When Zn (mean over range, 273 to 373 K) is measured, the heat capacity is 26 J/(mol K).

When AgCl (solidified from melt, 288 to 371 K) is measured, the heat capacity is 55 J/(mol K).

Researchers measured Cu2Se (298 K) and found that its heat capacity is 89 J/(mol K).

Researchers measured TlBr (298 K) and found that its heat capacity is 54 J/(mol K).

Researchers measured KClO4 (Pnma, orthorhombic, 298 K) and found that its heat capacity is 110 J/(mol K).

Researchers measured Be and found that its heat capacity is 16 J/(mol K).

When Si (298 K) is measured, the heat capacity is 21 J/(mol K).

When Nb (Im-3m, bcc, 273 K) is measured, the heat capacity is 25 J/(mol K).

When SiC (mirror-blank material, density 3.13 g/cm3) is measured, the heat capacity is 28 J/(mol K).

Researchers measured AlAs and found that its heat capacity is 46 J/(mol K).

When Fe0.95O (wüstite, 298 K) is measured, the heat capacity is 48 J/(mol K).

When Al2O3 is measured, the heat capacity is 72 J/(mol K).